CuCr2Se3Br (Fd-3m, spinel) | measured | unit cell a = 10.416 Å